Experimental results

composition & method & thermal conductivity [W/(m K)] \\
\hline
Cr (400 K) & experiment & 90.9 \\
Pb (200 K) & experiment & 36.6 \\
Ce (polycrystal, 80 K) & experiment & 5.2 \\
Al2O3 (ruby, 298 K) & experiment & 32 \\
Al2O3 (ceramic, 99.5% pure substrate, density 3.85 g/cm3, 573 K) & experiment & 18.7 \\
Al (bulk, 300 K) & experiment & 237 \\
SiO2 (amorphous, fused silica, Corning 7940) & experiment & 1.38 \\
U0.80Pu0.20O2 (2000 K) & experiment & 2.59 \\
AlN (ceramic, substrate-grade ceramic) & experiment & 180 \\
SiO2 (amorphous, fused silica, 1273 K) & experiment & 2.5 \\
Cr (573 K) & experiment & 81 \\
SiC (4e+19 carriers per cm³, p-type, Al-doped, 273 K) & experiment & 140 \\